Values from experiment

According to lab measurements, CaWO4 (at 589 nm, tetragonal, along c, 298 K) has a refractive index of 1.9355. According to lab measurements, ZnO (P63mc, at 546 nm, zincite, along c) has a refractive index of 2.048. According to lab measurements, TiO2 (film, at 530 nm, evaporated from Ti3O5, substrate 200 C) has a refractive index of 2.28. According to lab measurements, Al2Si2O5(OH)4 (Cc, at 589 nm, nacrite, greatest principal value) has a refractive index of 1.563. In the laboratory, ZnFe2(AsO4)2(OH)2(H2O)4 (P21/c, at 589 nm, ojuelaite, middle principal value) shows a refractive index of 1.73. According to lab measurements, ZnS (polycrystal, at 10600 nm, CVD, treated at high temperature and pressure) has a refractive index of 2.19. According to lab measurements, NaAlSi3O8 (at 589 nm, albite, mean refractive index) has a refractive index of 1.52. According to lab measurements, MgO (Fm-3m, at 2000 nm, periclase) has a refractive index of 1.71. In the laboratory, Mg3B7O13Cl (boracite, yellow light, middle principal value) shows a refractive index of 1.667. According to lab measurements, MgAl2O4 (at 2.5e+06 nm, millimetre-wave) has a refractive index of 2.9. In the laboratory, MnSn(OH)6 (at 589 nm, tetrawickmanite, along c) shows a refractive index of 1.72. In the laboratory, SiO2 (amorphous, film, visible range, thermally grown oxide) shows a refractive index of 1.46. According to lab measurements, ZnSe (polycrystal, at 1000 nm, Irtran 4, 293 K) has a refractive index of 2.485. According to lab measurements, Sr5(VO4)3F (at 589 nm, least principal value) has a refractive index of 1.8416. According to lab measurements, ZnS (at 12000 nm, Cleartran material, 293 K) has a refractive index of 2.171. In the laboratory, Si (at 405 nm, 300 K) shows a refractive index of 5.493.